## CuSe (P63/mmc, at 400 nm, klockmannite, R2, higher of the anisotropic pair)
Experimental results
reflectance: 43.7 %

## Ag (film, at 1000 nm)
Experimental results
reflectance: 97.9 %

## MoS2 (at 580 nm, molybdenite, R1, lower of two polarisations)
Experimental results
reflectance: 20.6 %

## NiAs (niccolite, white light (3050 K source), relative to pyrite 54.5%, mean over orientations, 298 K)
Experimental results
reflectance: 55.1 %

## Ti2O3 (at 589 nm, minimum over orientations, anisotropic)
Experimental results
reflectance: 14.7 %

## TlAsS2 (P21/c, lorandite, orange light)
Experimental results
reflectance: 23 %

## Au (film, at 400 nm)
Experimental results
reflectance: 36.4 %

## Ag4SeS (at 370 nm, aguilarite, in air, unpolarised, mean of natural mineral)
Experimental results
reflectance: 34.6 %